Experimental results

Eu2Si2O7 (powder, type E (orthorhombic)) was studied experimentally, and its unit cell equals a = 13.914 Å, b = 5.055 Å, c = 8.349 Å.
Cd3V4(PO4)6 was studied experimentally, and its unit cell equals a = 12.446 Å, b = 12.547 Å, c = 6.487 Å.
As measured, Be(PO3)2 (monoclinic, below 96 C, 291 K) is found to have a unit cell of a = 14.062 Å, b = 8.629 Å, c = 7.091 Å.
As measured, Si0.246V0.72Ce0.034 (Pm-3n, A15) is found to have a unit cell of a = 4.729 Å.
As measured, NbS2 (P63/mmc, 2H) is found to have a unit cell of a = 3.31 Å, c = 11.89 Å.
Ca7Ba6(CO3)13 (R3, benstonite, mineral with some Mg on Ca sites) was studied experimentally, and its unit cell equals a = 18.28 Å, c = 8.653 Å.
As measured, KAlSi3O8 (high sanidine) is found to have a unit cell of c = 7.174 Å.
Ca2SiO4 (γ (orthorhombic), pure) was studied experimentally, and its unit cell equals a = 5.083 Å, c = 6.773 Å.